Experiments find that ZnSe has an electron mass of 0.183 m_e. Experiment gives CdS an electron mass of 0.205 m_e. Experiments find that Ag2S (β) has an electron mass of 0.23 m_e. Experiment gives AlAs (F-43m, zinc blende, density-of-states) an electron mass of 0.71 m_e. Experiments find that Ge (Fd-3m, diamond, density-of-states) has an electron mass of 0.22 m_e. Experiments find that Si (Delta valley, in units of free electron mass, longitudinal) has an electron mass of 0.9 m_e. Experiment gives SnO2 (film, undoped film) an electron mass of 0.14 m_e. Experiments find that InSb (F-43m, zincblende, band edge, 0 K) has an electron mass of 0.0138 m_e. Experiment gives GaAs (film, n-type VPE, ND 4.33e14 cm-3, cyclotron mass at 119 um, about 61 kOe) an electron mass of 0.0677 m_e. Experiments find that SiC (P63mc, 4H) has an electron mass of 0.37 m_e. Experiments find that PtSb2 (Pa-3, pyrite, conductivity, single valley, 50 to 100 K) has an electron mass of 0.35 m_e. Experiment gives RbCl (Fm-3m, rock salt, band mass, not polaron mass) an electron mass of 0.43 m_e. Experiments find that Ga0.48In0.52Sb (polycrystal, 300 K) has an electron mass of 0.0237 m_e. Experiment gives InAs (1.4e+17 carriers per cm³, n-type, 298 K) an electron mass of 0.023 m_e. Experiment gives CuInTe2 (density-of-states, from fit to transport data) an electron mass of 0.16 m_e. Experiment gives Ge (transverse) an electron mass of 0.0813 m_e.